- NiFe2O4 (Fd-3m, spinel): bulk modulus (lab-measured) 182 GPa
- As2O3 (amorphous): bulk modulus (lab-measured) 10.9 GPa
- MgO (isothermal): bulk modulus (lab-measured) 160.3 GPa
- Pd (fcc): bulk modulus (lab-measured) 189 GPa
- CaMgSiO4 (monticellite, pressure derivative assumed 4): bulk modulus (lab-measured) 113 GPa
- Tl (isothermal): bulk modulus (lab-measured) 37.53 GPa
- HoBa2Cu3O7 (powder, oxygen content 7-δ): bulk modulus (lab-measured) 167 GPa
- Ca3Al2(SiO4)3 (Ia-3d, grossular garnet, adiabatic, isotropic average, 600 K): bulk modulus (lab-measured) 163.3 GPa